Values from experiment

CoO (rocksalt, bulk) | measured | Néel temperature 293 K
UPt3 (small-moment antiferromagnetism) | measured | Néel temperature 5 K
Mn0.82Pt1.18 | measured | Néel temperature 815 K
Tm (incommensurate order; ferrimagnetic-type order at lower temperature) | measured | Néel temperature 58 K
LaMnO3 (orthorhombic perovskite, approximate, under 5% Mn4+) | measured | Néel temperature 150 K
DyCrO3 (ordering of Dy moments) | measured | Néel temperature 2.16 K
RbFeF3 (perovskite, approximate) | measured | Néel temperature 100 K
Cr3S4 | measured | Néel temperature 260 K
Nd (ordinary sites) | measured | Néel temperature 8 K
TlMnF4 (powder) | measured | Néel temperature 4.2 K
CoO (CoO(II)) | measured | Néel temperature 270 K
NdNiO3 (film, on cooling, approximate, thin film on substrate) | measured | Néel temperature 210 K